Reported measurements

When GeO2 (1s, C 1s set at 284.9 eV, for O) is measured, the core-level binding energy is 531.2 eV.

When NiCo2O4 (spinel, Ni 2p3/2, Ni3+ component, for Ni) is measured, the core-level binding energy is 855.9 eV.

When W (4f5/2, for W) is measured, the core-level binding energy is 33.4 eV.

When K2SnF6 (3d3/2, C 1s read at 286.7 eV, for Sn) is measured, the core-level binding energy is 496.3 eV.

Researchers measured V2GeC (3d, for Ge) and found that its core-level binding energy is 28.6 eV.

When Na (2s, for Na) is measured, the core-level binding energy is 63 eV.

Researchers measured Ge (3d5/2, for Ge) and found that its core-level binding energy is 29.3 eV.

Researchers measured RbI (5s1/2, for I) and found that its core-level binding energy is 13.9 eV.

When SiC (F-43m, film, β (3C), C 1s, bulk component, under graphene overlayer, for C) is measured, the core-level binding energy is 282.9 eV.

When Au (4f7/2, Al Kα source, for Au) is measured, the core-level binding energy is 83.95 eV.

Researchers measured KBr (3s, charging-corrected, relative to vacuum, for K) and found that its core-level binding energy is 37.8 eV.

Researchers measured Al2O3 (1s, for O) and found that its core-level binding energy is 531.6 eV.

When Na (2p3/2, for Na) is measured, the core-level binding energy is 30.5 eV.

Researchers measured SiC (powder, C 1s, powder treated at pH 3.5, for C) and found that its core-level binding energy is 282.9 eV.

Researchers measured C3N4 (powder, graphitic, N 1s, C-N=C nitrogen, with under 1 wt% Pt-Ir deposited, for N) and found that its core-level binding energy is 398.6 eV.

Researchers measured Re (3p1/2, for Re) and found that its core-level binding energy is 2682 eV.

Researchers measured Ag2O (film, 1s, as-deposited, for O) and found that its core-level binding energy is 529.5 eV.

When MoS2 (Mo 3d5/2, MoS2 filler in polyimide composite, for Mo) is measured, the core-level binding energy is 229 eV.

When NaCl (2p, relative to vacuum, charging corrected, for Na) is measured, the core-level binding energy is 35.6 eV.

Researchers measured CsPbBr3 (film, cubic perovskite, 4f5/2, for Pb) and found that its core-level binding energy is 141.8 eV.

When NaAlSi2O6(H2O) (analcime, 2p, Si/Al 1.8, for Al) is measured, the core-level binding energy is 73.95 eV.

When RbF (F 1s, for F) is measured, the core-level binding energy is 683.1 eV.

When NaBr (Na 1s, for Na) is measured, the core-level binding energy is 1071.5 eV.

When Zr (3d, metallic Zr, approximate, for Zr) is measured, the core-level binding energy is 178.5 eV.